Reported measurements

Q: What heat of fusion has been measured for NaAlSi3O8 (albite)?
A: 59.3 kJ/mol.

Task: give the experimental result for ReF7.
Answer: heat of fusion 7.5 kJ/mol

Task: give the experimental result for NaOH (I).
Answer: heat of fusion 6.36 kJ/mol

Task: give the experimental result for P (white (α-P4)).
Answer: heat of fusion 0.627 kJ/mol

Task: give the experimental result for Mg2Sn.
Answer: heat of fusion 56.4 kJ/mol

Q: What heat of fusion has been measured for CsI (CsCl type)?
A: 25.61 kJ/mol.

Task: give the experimental result for K2B4O7.
Answer: heat of fusion 104.18 kJ/mol

Task: give the experimental result for FeF2 (tetragonal).
Answer: heat of fusion 51.88 kJ/mol

Task: give the experimental result for Bi.
Answer: heat of fusion 11.145 kJ/mol

Task: give the experimental result for ZnBr2.
Answer: heat of fusion 16.7 kJ/mol

Task: give the experimental result for SiO2.
Answer: heat of fusion 8.2 kJ/mol